composition & method & band gap [eV] \\
\hline
ZnS (F-43m, sphalerite, approximate value) & experiment & 3.5 \\
GaP (cubic (-43m)) & experiment & 2.26 \\
CuInSe2 (p-type, from absorption edge, photoacoustic spectroscopy, 298 K) & experiment & 1.01 \\
ZnS (Ag-doped phosphor) & experiment & 3.8 \\
CuGaS2 & experiment & 2.3 \\
YbTe (Fm-3m) & experiment & 2.0 \\
InAs (300 K) & experiment & 0.35 \\
Al2O3 (approximate) & experiment & 9.0 \\
Si (Fd-3m, diamond, 300 K) & experiment & 1.12 \\
SnO2 & experiment & 3.6 \\
Si (diamond structure) & experiment & 1.12 \\
GaN (film, wurtzite, homoepitaxial layer, low temperature) & experiment & 3.5 \\
Cs2Te & experiment & 3.0 \\
Zn0.43Hg0.57S & experiment & 1.4 \\
Na6Si3S8O (monoclinic) & experiment & 3.57 \\
CuLa3GeSe7 (hexagonal, approximate value) & experiment & 2.0 \\
Si (amorphous, film, mobility gap, unhydrogenated) & experiment & 1.6 \\
In2S3 (film, 50 nm thick, atomic layer deposited) & experiment & 2.7 \\
GaAs (300 K) & experiment & 1.42 \\
CdS (film, cubic, doped with 0.5 at% In) & experiment & 2.49 \\
Mg2Sn (indirect, 0 K) & experiment & 0.36 \\
Mg2Ge (thermal gap from log conductivity vs 1/T, electrical conductivity vs temperature) & experiment & 0.61 \\
ZnO (direct, at low temperature) & experiment & 3.44 \\
La2NiO4 & experiment & 4.0 \\